composition & method & smallest direct gap [eV] \\
\hline
SnSe2 (P-3m1, CdI2 type (C6), direct transition, optical absorption) & experiment & 1.6 \\
AlP (300 K) & experiment & 3.6 \\
C (diamond, reflectance, 295 K) & experiment & 7.0 \\
BaO (Fm-3m, NaCl type, direct gap at X point, 2 K) & experiment & 4.0 \\
GaP & experiment & 2.7 \\
AlP (F-43m, zincblende, optical, 4 K) & experiment & 3.6 \\
Al0.35Ga0.15In0.5P (film, disordered alloy, on GaAs, photoreflectance, 12 K) & experiment & 2.5 \\
ReSi2 & experiment & 0.4 \\